ZnTa2O6 is a wide-gap material. Its band gap is around 4.36 eV.

For BiOIO3, the band gap is 3.2 eV.